Values from experiment

Measurements on SiO2 (amorphous, fused silica, near infrared transmission peak) yield a refractive index of 1.43.

By experiment, one obtains for TiO2 (Pbca, brookite, lower of two listed indices) a refractive index of 2.583.

Measurements on Al2O3 (at 589 nm, corundum, synthetic Verneuil crystal) yield a refractive index of 1.76.

Measurements on SiO2 (at 589 nm, α-tridymite, greatest principal value) yield a refractive index of 1.474.